Experimental results

## CaHAsO4(H2O)2 (pharmacolite, calculated from measured cell)
Measured results
density: 2.7 g/cm³

## Am (double cph, 293 K)
Measured results
density: 14 g/cm³

## BaUO4 (orthorhombic, 298 K)
Measured results
density: 7.6 g/cm³

## Ni3P (tetragonal, 298 K)
Measured results
density: 7.7 g/cm³

## Nd6Ga3.33Se14 (hexagonal Ce6Al3.33S14 type)
Measured results
density: 6.4 g/cm³

## Pb4MnSb6S14 (monoclinic, calculated from X-ray cell)
Measured results
density: 5.6 g/cm³

## Ag2.7Sr6Sn4.3S16 (cubic)
Measured results
density: 4.1 g/cm³

## Al2O3 (ruby, ruby, about 0.05 wt% Cr2O3)
Measured results
density: 4 g/cm³

## Zr(SO4)2(H2O)4 (Fddd, orthorhombic)
Measured results
density: 2.8 g/cm³

## Li3GaN2 (Ia-3)
Measured results
density: 3.4 g/cm³

## Al2Si4O10(OH)2 (pyrophyllite)
Measured results
density: 2.8 g/cm³

## U(PO4)(OH)(H2O)2.5 (vyacheslavite)
Measured results
density: 5 g/cm³

## CaF2 (Fm-3m, fluorite, specific gravity of gem mineral)
Measured results
density: 3.2 g/cm³

## NaCl (cubic, 298 K)
Measured results
density: 2.2 g/cm³

## CsBr (293 K)
Measured results
density: 4.4 g/cm³

## S (α, orthorhombic, 293 K)
Measured results
density: 2.1 g/cm³

## As2Se3 (amorphous)
Measured results
density: 4.6 g/cm³

## Er2SnSe4 (hexagonal, experimental)
Measured results
density: 6.5 g/cm³

## Cu3AsS4 (Pmn21, enargite, natural mineral)
Measured results
density: 4.5 g/cm³

## SnTe (solid at melting point, 1063 K)
Measured results
density: 6.2 g/cm³

## Ta2C (hexagonal L'3 type, calculated from lattice constants)
Measured results
density: 15 g/cm³

## LiNH2
Measured results
density: 1.2 g/cm³

## Al2O3 (corundum, ruby, lightly Cr-doped)
Measured results
density: 4 g/cm³

## MoB2 (P6/mmm, C32)
Measured results
density: 7.9 g/cm³